{"formula": "NdMn2 (P63/mmc, MgZn2 type (C14))", "source": "measured", "unit cell": "a = 5.54 Å, c = 9.04 Å"}
{"formula": "Sm2Al0.5Si2.5O3.5N3.5 (M' phase, tetragonal)", "source": "measured", "unit cell": "a = 7.73 Å, c = 5.03 Å"}
{"formula": "Pu (δ', face-centred tetragonal, 738 K)", "source": "measured", "unit cell": "a = 4.7 Å, c = 4.49 Å"}
{"formula": "Ta2O5 (β, orthorhombic)", "source": "measured", "unit cell": "b = 44.02 Å"}